{"formula": "Ta", "source": "lab-measured", "melting point [°C]": 2995}
{"formula": "F2 (solid, triple point)", "source": "lab-measured", "melting point [°C]": -219.67}
{"formula": "Pt0.8987Ir0.1013", "source": "lab-measured", "melting point [°C]": 1780}
{"formula": "Tm2O3", "source": "lab-measured", "melting point [°C]": 2341}